Values from experiment

MgO by measurement -> linear thermal expansion coefficient 10.6 10⁻⁶/K
Ir (Fm-3m, fcc, 298 to 2273 K) by measurement -> linear thermal expansion coefficient 9.12 10⁻⁶/K
Si (300 K) by measurement -> linear thermal expansion coefficient 2.56 10⁻⁶/K
C (Fd-3m, diamond, CVD) by measurement -> linear thermal expansion coefficient 1.3 10⁻⁶/K
Fe (fcc (gamma), approximate, in the fcc phase above 912 C) by measurement -> linear thermal expansion coefficient 23 10⁻⁶/K
NH4Cr(SO4)2(H2O)12 (293 to 323 K) by measurement -> linear thermal expansion coefficient 10.6 10⁻⁶/K
KBr (300 K) by measurement -> linear thermal expansion coefficient 38.4 10⁻⁶/K
Mg (polycrystal, randomly oriented, mean of several measurements, 273 to 473 K) by measurement -> linear thermal expansion coefficient 26.2 10⁻⁶/K
Fe (273 to 373 K) by measurement -> linear thermal expansion coefficient 11.5 10⁻⁶/K
Pu (Fm-3m, δ (fcc)) by measurement -> linear thermal expansion coefficient -8.6 10⁻⁶/K
Pu (polycrystal, δ' (body-centered tetragonal), ordinary purity, mean over delta-prime range, along a) by measurement -> linear thermal expansion coefficient 329.9 10⁻⁶/K
Al(OH)3 (hydrargillite, principal expansion coefficient, along principal axis 3) by measurement -> linear thermal expansion coefficient -6 10⁻⁶/K
Al23O27N5 (ceramic, spinel-type ALON, mean value to this temperature, 1073 K) by measurement -> linear thermal expansion coefficient 7.432 10⁻⁶/K
Al2O3 (ceramic, sintered, 273 to 1273 K) by measurement -> linear thermal expansion coefficient 8 10⁻⁶/K
ZrW1.5Mo0.5O8 (film, average, annealed polycrystalline coating, 298 to 873 K) by measurement -> linear thermal expansion coefficient -7.7 10⁻⁶/K
Al2O3 (ceramic, 99% Al2O3 ceramic) by measurement -> linear thermal expansion coefficient 6.4 10⁻⁶/K
YBa2Cu3O7 (ceramic, 65% dense, in air, from fit to data, oxygen content falls to 6.65 on heating, 298 to 1000 K) by measurement -> linear thermal expansion coefficient 18.38 10⁻⁶/K
VN (approximate value, 294 to 1366 K) by measurement -> linear thermal expansion coefficient 8.1 10⁻⁶/K
Pd (room temperature or 0-100 C mean) by measurement -> linear thermal expansion coefficient 11 10⁻⁶/K
BeO (along c, 301 to 1145 K) by measurement -> linear thermal expansion coefficient 8.2 10⁻⁶/K
NiTi (Pm-3m, austenite (B2), near-equiatomic shape-memory alloy) by measurement -> linear thermal expansion coefficient 10 10⁻⁶/K
Cr2O3 (trigonal, 373 to 1273 K) by measurement -> linear thermal expansion coefficient 7.3 10⁻⁶/K
SiO2 (polycrystal, quartz, 100 K) by measurement -> linear thermal expansion coefficient 7.3 10⁻⁶/K
Al2O3 (R-3c, α, corundum, along c) by measurement -> linear thermal expansion coefficient 5.2 10⁻⁶/K